Na2Fe5Si8O22(OH)2 (at 589 nm, riebeckite, middle principal value) by measurement -> refractive index 1.695
GaP (at 540 nm, cubic (-43m)) by measurement -> refractive index 3.4595
Gd2GeO5 by measurement -> refractive index 1.941
Mg3(AsO4)2(H2O)8 (at 589 nm, hörnesite, monoclinic, middle principal value) by measurement -> refractive index 1.571
Be3Al2Si6O18 (at 589 nm, beryl, greatest principal value) by measurement -> refractive index 1.582
SrCO3 (at 589 nm, middle principal value) by measurement -> refractive index 1.667
PbCrO4 (at 589 nm, monoclinic, least principal value, 298 K) by measurement -> refractive index 2.31
As4S4 (P21/c, at 671 nm, realgar, middle principal value) by measurement -> refractive index 2.59
GaAs (at 3500 nm) by measurement -> refractive index 3.34
CuI (at 1064 nm) by measurement -> refractive index 2.245
NH4HF2 (at 589 nm, solid, greatest principal value) by measurement -> refractive index 1.387
SiO2 (at 589.2 nm, tridymite) by measurement -> refractive index 1.4773
Ca5(PO4)3F (at 589 nm, apatite, in the basal plane) by measurement -> refractive index 1.632
CsBr (at 407.4 nm) by measurement -> refractive index 1.7336
CsCl (at 670.78 nm) by measurement -> refractive index 1.6347
Ho3Al5O12 (Ia-3d, at 589 nm, garnet) by measurement -> refractive index 1.863
Al2O3 (film, nominal value for optical coatings) by measurement -> refractive index 1.62
Mn7Zn4(AsO4)2(SiO4)2(OH)8 (at 589 nm, kolicite, greatest principal value) by measurement -> refractive index 1.79
CdS (at 1150 nm, along c) by measurement -> refractive index 2.336
Mg6Al2(OH)16CO3(H2O)4 (at 589 nm, hydrotalcite, along c) by measurement -> refractive index 1.495
Bi4Ti3O12 (at 589 nm) by measurement -> refractive index 2.6725
SiO2 (at 589 nm, quartz, mean of ordinary and extraordinary indices) by measurement -> refractive index 1.547
Mg3(BO3)2 (at 589 nm, kotoite, least principal value) by measurement -> refractive index 1.65
Fe2(SO4)3(H2O)9 (R-3, at 589 nm, paracoquimbite, in the basal plane) by measurement -> refractive index 1.55
PbNb2O6 (R3m, at 589 nm, changbaiite, along c) by measurement -> refractive index 2.476
Y3Al5O12 (Yb-doped) by measurement -> refractive index 1.82
SiO2 (P41212, at 589 nm, low cristobalite, mean refractive index over directions) by measurement -> refractive index 1.486
TiO2 (Pbca, at 589 nm, brookite, greatest principal value) by measurement -> refractive index 2.71
ZnS (at 10000 nm, Irtran 2, 298 K) by measurement -> refractive index 2.2
PbCrO4 (at 671 nm, crocoite, middle principal value) by measurement -> refractive index 2.37
KAlSi3O8 (at 589 nm, orthoclase) by measurement -> refractive index 1.52
HgS (at 750 nm, rhombohedral, in the basal plane) by measurement -> refractive index 2.777